| compound | resistivity [μΩ cm], measured |
|---|---|
| Re (P63/mmc, hexagonal close packed) | 19.14 |
| Dy (α, along c, 298 K) | 76.6 |
| Sb (273 K) | 35.7 |
| MgZn (polycrystal, electrical conductivity, deformed sample, 623 K) | 45.872 |
| Co (along a, 300 K) | 5.8 |
| Hf (iodide hafnium with 0.7% Zr, 1273 K) | 139 |
| Hf (293 K) | 35.1 |
| Ga (273 K) | 13.7 |
| Pt0.899Ir0.101 (373 K) | 28 |
| In (slightly distorted fcc, conductivity, 273 K) | 8.33 |
| Ag (conductivity, high purity, approximate, 300 K) | 1.47 |
| Os (residual resistivity subtracted, 295 K) | 9.1 |
| Pd0.95Ag0.05 (300 K) | 20 |
| Nb (ideal, residual resistivity subtracted, 250 K) | 12.3 |
| Ru (293 K) | 7.2 |
| Au (conductivity, rounded to one figure, 293 K) | 2 |